compound	Néel temperature (measured) [K]
Pr2CuO4 (T')	284
FeCl3	9